NdGaO3 (orthorhombic) by measurement -> density 7.6 g/cm³
Pb2Ag5Sb13S24 (Pnma, roschinite) by measurement -> density 5.4 g/cm³
TiOBr (Pmmn, orthorhombic) by measurement -> density 4.2 g/cm³
Ge8Sb2Te11 (crystalline state) by measurement -> density 6 g/cm³
CaAl2Si2O8 (anorthite, triclinic) by measurement -> density 2.8 g/cm³
Cu2S (chalcocite, orthorhombic) by measurement -> density 5.8 g/cm³
PbF2 (α, ambient) by measurement -> density 8.5 g/cm³
Sb2O3 (specific gravity of pigment) by measurement -> density 5.8 g/cm³
Pb0.503Si0.497O1.497 (amorphous, quenched PbO-SiO2 glass) by measurement -> density 6 g/cm³
Tl2SnS3 (monoclinic) by measurement -> density 6.3 g/cm³
NaCN (Fm-3m, B1) by measurement -> density 1.5 g/cm³
Nd (listed as specific gravity) by measurement -> density 6.9 g/cm³
NaAl(SO4)2(H2O)12 (cubic (soda alum)) by measurement -> density 1.7 g/cm³
Gd by measurement -> density 7.9 g/cm³
Ag0.95Pd0.05 by measurement -> density 10 g/cm³
KBr (Fm-3m, NaCl structure) by measurement -> density 2.8 g/cm³